Reported measurements

As measured, Si (donor, 0/+, for interstitial boron) is found to have a defect level below the conduction band of 0.13 eV. As measured, SiC (4H, acceptor, Z1- level of Z1/2, activation energy, tentative assignment, for C vacancy) is found to have a defect level below the conduction band of 0.68 eV. C (diamond, donor, isolated neutral O, for O) was studied experimentally, and its defect level below the conduction band equals 2.586 eV. As measured, InP (electron trap, n-type, LEC-grown, after rapid thermal annealing, for P vacancy) is found to have a defect level below the conduction band of 0.43 eV. As measured, SiC (4H, acceptor, V4+/V3+, for V) is found to have a defect level below the conduction band of 0.97 eV. Si (donor, ionization energy, for Sb) was studied experimentally, and its defect level below the conduction band equals 0.043 eV. As measured, Ge (acceptor, for Ni) is found to have a defect level below the conduction band of 0.3 eV. As measured, GaN (acceptor, trap activation energy, 10 MeV electron-irradiated undoped n-type, for N interstitial) is found to have a defect level below the conduction band of 1 eV. As measured, SnO2 (donor, approximate, for O vacancy) is found to have a defect level below the conduction band of 0.03 eV. As measured, Si (donor, interstitial, for Zr) is found to have a defect level below the conduction band of 0.42 eV. Si (quenched, float zone, for Ag) was studied experimentally, and its defect level below the conduction band equals 0.51 eV. Si (donor, interstitial Mg(+), for Mg) was studied experimentally, and its defect level below the conduction band equals 0.2565 eV.